Measured properties

Experiment gives Ag (298 K) a volume thermal expansion coefficient of 53 10⁻⁶/K.